Laboratory data

- Cu5FeS4 (at 546 nm, bornite): reflectance (lab-measured) 21.3 %
- Ag (film, at 250 nm, evaporated film, 298 K): reflectance (lab-measured) 30 %
- FeS2 (pyrite, white light, natural mineral, mean value): reflectance (lab-measured) 54.5 %
- Al (film, at 400 nm, 500 A opaque film on glass): reflectance (lab-measured) 92 %
- CdSe (cadmoselite (β), mean, green light, in air, natural mineral): reflectance (lab-measured) 20 %
- Cu (at 619.9 nm, 298 K): reflectance (lab-measured) 91 %
- TiO2 (rutile, white-light average, not a single wavelength): reflectance (lab-measured) 23.5 %
- FeAsS (at 625 nm, arsenopyrite, mean over grains, unpolarised, in air): reflectance (lab-measured) 52 %